Reported measurements

Q: What refractive index has been measured for AgI (at 589 nm, in the basal plane, 298 K)?
A: 2.218.

Q: What refractive index has been measured for InSb (near bandgap wavelength, 298 K)?
A: 4.

Task: give the experimental result for MgAl2O4 (Fd-3m, at 589 nm, spinel, usual value for natural crystals).
Answer: refractive index 1.72

Task: give the experimental result for TiO2 (P42/mnm, rutile, mean over the principal directions).
Answer: refractive index 2.71

Task: give the experimental result for SiO (amorphous, film, at 700 nm, substrate 30 C).
Answer: refractive index 2

Task: give the experimental result for BaB2O4 (at 530 nm, β, along c).
Answer: refractive index 1.5541

Q: What refractive index has been measured for NaI (at 410 nm, Tl-doped)?
A: 1.85.

Task: give the experimental result for Na4P2O7(H2O)10 (at 589 nm, middle principal value).
Answer: refractive index 1.4525

Task: give the experimental result for Mn5(AsO4)2(OH)4 (at 589 nm, least principal value).
Answer: refractive index 1.787

Q: What refractive index has been measured for Ge?
A: 4.006.

Task: give the experimental result for InAs (at 227.9 nm).
Answer: refractive index 1.297

Q: What refractive index has been measured for CaF2 (at 199 nm, 293 K)?
A: 1.4964.

Task: give the experimental result for Mg4(CO3)3(OH)2(H2O)3 (at 589 nm, hydromagnesite, middle principal value).
Answer: refractive index 1.53

Q: What refractive index has been measured for C (Fd-3m, diamond, mid-infrared)?
A: 2.4.

Q: What refractive index has been measured for LiLuF4 (I41/a, at 632.8 nm, scheelite, in the basal plane, 300 K)?
A: 1.468.

Task: give the experimental result for Mg3Si4O10(OH)2 (at 589 nm, talc, single listed value for anisotropic crystal).
Answer: refractive index 1.58

Q: What refractive index has been measured for Na2SO4 (at 589 nm, orthorhombic, middle principal value, 298 K)?
A: 1.477.

Q: What refractive index has been measured for Na2MgCl4 (at 589 nm, greatest principal value)?
A: 1.6.

Q: What refractive index has been measured for MgO (at 3000 nm, Kodak Irtran 5)?
A: 1.692.

Task: give the experimental result for Pb31Cu24Cl62(OH)48 (I4/mmm, at 589 nm, pseudoboleite, in the basal plane).
Answer: refractive index 2.03

Task: give the experimental result for BaSO4 (barite, single value listed for biaxial crystal).
Answer: refractive index 1.636

Q: What refractive index has been measured for NaPrSiO4 (at 589 nm, hexagonal, nepheline type, in the basal plane)?
A: 1.889.

Task: give the experimental result for KCe(SO4)2(H2O) (P21/c, at 591 nm, greatest principal value, 298 K).
Answer: refractive index 1.606

Q: What refractive index has been measured for AgCl (at 10340 nm)?
A: 1.9788.